{"formula": "Au (at 1000 nm)", "source": "measured", "reflectance [%]": 96}
{"formula": "RhAs (Pnma, at 420 nm, cherepanovite, R1, lower of two polarisation values)", "source": "measured", "reflectance [%]": 39}
{"formula": "ZnO (P63mc, zincite, green light)", "source": "measured", "reflectance [%]": 11}
{"formula": "PbCuAsS3 (Pmn21, at 640 nm, seligmannite, R1 polarisation)", "source": "measured", "reflectance [%]": 31}
{"formula": "CuS (P63/mmc, at 546 nm, covellite, in the basal plane)", "source": "measured", "reflectance [%]": 6.7}
{"formula": "Fe (at 500 nm, bulk metal, 298 K)", "source": "measured", "reflectance [%]": 55}
{"formula": "Mg (at 9000 nm, massive metal)", "source": "measured", "reflectance [%]": 93}
{"formula": "FeCO3 (at 8000 nm, siderite)", "source": "measured", "reflectance [%]": 12}
{"formula": "NiTeSe (at 650 nm, kitkaite, in the basal plane)", "source": "measured", "reflectance [%]": 62}
{"formula": "K (at 665 nm)", "source": "measured", "reflectance [%]": 94}
{"formula": "Al (film, at 400 nm, fresh vacuum-deposited surface)", "source": "measured", "reflectance [%]": 92}
{"formula": "FeAs2 (Pnnm, at 580 nm, loellingite, R1, polarised, natural mineral)", "source": "measured", "reflectance [%]": 54}
{"formula": "Si (at 1532 nm)", "source": "measured", "reflectance [%]": 31}
{"formula": "AgHgAsS3 (C2/c, at 640 nm, laffittite, R1, lower of two polarisations)", "source": "measured", "reflectance [%]": 27}
{"formula": "Ir (at 632 nm)", "source": "measured", "reflectance [%]": 70}
{"formula": "PbS (Fm-3m, at 546 nm, galena)", "source": "measured", "reflectance [%]": 43}
{"formula": "Fe3O4 (at 1000 nm, magnetite, mean of many measurements on natural ore, in air, unpolarised)", "source": "measured", "reflectance [%]": 16}
{"formula": "FeAsS (P21/c, at 640 nm, arsenopyrite, R1, polarised, polished section)", "source": "measured", "reflectance [%]": 51}
{"formula": "Cu (film, at 500 nm, evaporated film, 298 K)", "source": "measured", "reflectance [%]": 62}
{"formula": "Ag3AuSe2 (at 560 nm, fischesserite)", "source": "measured", "reflectance [%]": 30}
{"formula": "SiC (at 470 nm)", "source": "measured", "reflectance [%]": 22}
{"formula": "Cr (film, at 4000 nm, electroplated)", "source": "measured", "reflectance [%]": 88}